PbSe exhibits a band gap of approximately 0.27 eV.

AgGaSe2 has a 1.8 eV band gap.